Laboratory data

Researchers measured Zr (2p3/2, for Zr) and found that its core-level binding energy is 2222.3 eV.
Researchers measured RbI (4p, for I) and found that its core-level binding energy is 121.7 eV.
Researchers measured Bi2Ti2O7 (Fd-3m, powder, pyrochlore, 1s, lower-energy peak, C 1s at 284.68 eV, for O) and found that its core-level binding energy is 529.58 eV.
When Li2MoO3 (R-3m, powder, α-NaFeO2 type, 3d5/2, Mo4+ component, for Mo) is measured, the core-level binding energy is 230.1 eV.